Experiments find that MgO has a Young's modulus of 320 GPa.

Experiments find that SiC (ceramic, hot pressed, approximate, 298 K) has a Young's modulus of 350 GPa.

Experiments find that PbTe (Fm-3m, polycrystal, rock-salt, n-type, halogen-doped, hot-pressed, 298 K) has a Young's modulus of 70 GPa.

Experiment gives Ti (polycrystal, 99.7% purity) a Young's modulus of 117 GPa.